Experimental results

formula	superconducting temperature (measured) [K]
Ti0.5V0.5 (bcc)	7.1
Al (amorphous)	5.84
NbN (film, cubic, grown on MgO (100) at 400 °C)	16.1
La3S4 (body-centred)	8.25
ErRh4B4 (LuRh4B4 type, oC108)	4.3
ZrPt (Mg type (hexagonal))	3
Tl2Ba2CaCu2O8 (tetragonal, maximum reported Tc)	110
Re2Sc (P63/mmc, MgZn2 type)	4.2
Rh0.67Te0.33	0.49
La1.84Sr0.16CuO4	38
Tl2Mo6Se6 (batch γ; Tc is batch-dependent)	6.57
AuGa2 (Fm-3m, fluorite, transition midpoint, nominal composition, minor second phase)	1.09
Ba0.6K0.4BiO3 (Pm-3m, cubic perovskite)	28
HgBa2Ca2Cu3O8 (Hg1223, optimally doped, O2-annealed)	134
Ba0.6K0.4BiO3 (polycrystal, cubic perovskite)	31
Nb3Ge	23.1